| Crystal | Band gap (eV) |
|---|---|
| LiSrAlF6 | 10.4 |
| MgSrSnSe4 | 1.8 |